BN (P63/mmc, hexagonal, 1s, relative to Fermi level, for B) by measurement -> core-level binding energy 190.6 eV
La0.80Sr0.20CrO3 (2p3/2, Cr3+ component, C 1s at 284.8 eV, for Cr) by measurement -> core-level binding energy 575.9 eV
Mg (2p3/2, for Mg) by measurement -> core-level binding energy 49.5 eV
V (2s, for V) by measurement -> core-level binding energy 628 eV
La1.9Bi0.1Cu0.5Mn1.5O6 (Pnma, orthorhombic perovskite, O 1s, lattice oxygen, for O) by measurement -> core-level binding energy 528.86 eV
In (4s1/2, for In) by measurement -> core-level binding energy 122 eV
Al2Si2O5(OH)4 (powder, kaolinite, 1s, referenced to adventitious C 1s 284.8 eV, for O) by measurement -> core-level binding energy 532.2 eV
Bi2Sr2CaCu2O8 (ceramic, O 1s, lower-energy peak of two, approximate, for O) by measurement -> core-level binding energy 529.2 eV
C (graphitised carbon black, 1s, referenced to Au 4f7/2 = 83.8 eV, for C) by measurement -> core-level binding energy 284.3 eV
BaMn0.7Cu0.3O3 (Cu 2p3/2, deconvoluted Cu(II) weak-interaction component, nominal composition, for Cu) by measurement -> core-level binding energy 934.5 eV
CeO2 (Fm-3m, powder, fluorite, O 1s, lattice oxygen, for O) by measurement -> core-level binding energy 529.5 eV
CdTe (4d3/2, relative to valence band top, for Te) by measurement -> core-level binding energy 41.25 eV
Ag (3d5/2, for Ag) by measurement -> core-level binding energy 368.2 eV
CuSiO3 (2p3/2, for Cu) by measurement -> core-level binding energy 934.9 eV
HfO2 (Hf 4f, for Hf) by measurement -> core-level binding energy 17.2 eV
Y2O3 (3d5/2, oxide grown on metal, for Y) by measurement -> core-level binding energy 157.5 eV
SrSO4 (1s, for O) by measurement -> core-level binding energy 531.8 eV
CaCO3 (C 1s, carbonate peak, for C, 1223 K) by measurement -> core-level binding energy 290.6 eV
Cu (3p, for Cu) by measurement -> core-level binding energy 75.25 eV
Al2O3 (film, Al 2p, oxide component in oxidised AlN film, for Al) by measurement -> core-level binding energy 75.6 eV
Cu2ZnSnS4 (film, 2p1/2; grown by SILAR, for Zn) by measurement -> core-level binding energy 1045 eV
Ag0.49Au0.51 (4d3/2, for Au) by measurement -> core-level binding energy 353.1 eV
Li3PO4 (powder, β, 2p, C 1s at 284.7 eV, for P) by measurement -> core-level binding energy 133.1 eV
Pr2O3 (3d5/2, for Pr) by measurement -> core-level binding energy 933.6 eV
MoS2 (film, Mo 3d3/2, Mo(IV) component, for Mo) by measurement -> core-level binding energy 232.2 eV
Ho (4d, doublet not resolved, for Ho) by measurement -> core-level binding energy 160 eV
YBa2Cu3O7 (orthorhombic, 2p3/2, Cu2+ d9L^-1 component, for Cu, 300 K) by measurement -> core-level binding energy 934.3 eV
Nb (3d3/2, for Nb) by measurement -> core-level binding energy 205.5 eV
GeO2 (3d5/2, C 1s set at 284.9 eV, for Ge) by measurement -> core-level binding energy 32.7 eV
PbSiO3 (4f7/2, for Pb) by measurement -> core-level binding energy 138.65 eV
Rb (3p3/2, for Rb) by measurement -> core-level binding energy 239 eV
PdCl2 (3d3/2, for Pd) by measurement -> core-level binding energy 342.6 eV